Values from experiment

- Al3.92Cr0.50Si1.58O9.79 (mullite, about 10 wt% Cr2O3, along b, 1273 to 1873 K): linear thermal expansion coefficient (experimental) 11 10⁻⁶/K